Experimental results

- Sn3N4 (Fd-3m, γ, spinel, direct, approximate): band gap (measured) 1.6 eV
- SiO2 (approximate value): band gap (measured) 10.0 eV
- ReSi1.75 (film, indirect, optical measurements, 298 K): band gap (measured) 0.12 eV
- WTe2 (monolayer, 1T', quantum spin Hall monolayer on bilayer graphene/6H-SiC, scanning tunneling spectroscopy): band gap (measured) 0.06 eV
- C (Fd-3m, diamond, approximate, thermal excitation energy): band gap (measured) 5.2 eV
- GaSb (extrapolated to 0 K, optical measurements, 0 K): band gap (measured) 0.77 eV
- P (black phosphorus, orthorhombic, direct, bulk): band gap (measured) 0.3 eV
- CuAlS2 (I-42d, chalcopyrite): band gap (measured) 3.49 eV